Values from experiment

As measured, ZnS (298 K) is found to have a density of 4.1 g/cm³.
As measured, TlSmTe2 (R-3m, α-NaFeO2 type) is found to have a density of 7.1 g/cm³.
Zn4Be3Si3O12S (P-43n, genthelvite, calculated from X-ray cell) was studied experimentally, and its density equals 3.6 g/cm³.
MgF2 (Kodak Irtran 1) was studied experimentally, and its density equals 3.2 g/cm³.